Reported measurements

KCl (Fm-3m, sylvite, specific gravity of mineral) by measurement -> density 1.99 g/cm³